Laboratory data

By experiment, one obtains for Al68.7Pd21.7Mn9.6 (icosahedral quasicrystal) a bulk modulus of 129 GPa.
Measurements on MnO (Fm-3m, manganosite, adiabatic, 298 K) yield a bulk modulus of 149 GPa.
By experiment, one obtains for LiF a bulk modulus of 73 GPa.
Measurements on Al (face-centered cubic) yield a bulk modulus of 72.16 GPa.
By experiment, one obtains for Cu2O (cuprite, adiabatic, 300 K) a bulk modulus of 110 GPa.
Measurements on U (polycrystal, β-treated, 298 K) yield a bulk modulus of 117 GPa.
By experiment, one obtains for K0.8Na0.2AlSi3O8 (I4/m, hollandite-I, isothermal, K' = 4, 300 K) a bulk modulus of 198 GPa.
By experiment, one obtains for Cu (polycrystal, 298 K) a bulk modulus of 134 GPa.
By experiment, one obtains for CaMgSi2O6 (C2/c, diopside, isothermal, 298 K) a bulk modulus of 114 GPa.
By experiment, one obtains for CsCl (polycrystal, cubic, 293 K) a bulk modulus of 18 GPa.
Measurements on SrF2 (from single-crystal elastic constants, 260 K) yield a bulk modulus of 70.6 GPa.
By experiment, one obtains for AgMg (beta', 450 K) a bulk modulus of 63.4 GPa.
By experiment, one obtains for Si (Si-34 clathrate) a bulk modulus of 90 GPa.
Measurements on CaMg0.3Fe0.7(CO3)2 (ankerite, isothermal, pressure derivative assumed 4) yield a bulk modulus of 91 GPa.
By experiment, one obtains for PbTe (Fm-3m, NaCl-type, 0 K) a bulk modulus of 45.6 GPa.
Measurements on NaF (from measured single-crystal elastic constants, 80 K) yield a bulk modulus of 51.1 GPa.